Gap
- CuTe2I: 1.2 eV
- antimony sulfide iodide (SbSI): 1.84 eV